{"formula": "Pb (Fm-3m, at 589 nm, fcc, yellow light)", "source": "lab-measured", "refractive index": 2.01}